URuSn has no band gap: it is a metal. The accepted value for the band gap of Cu2Sn3S7 is around 0.93 eV. Nb4Sn has no band gap: it is a metal. Copper manganese tin selenide is a semiconductor. Its band gap is around 0.88 eV.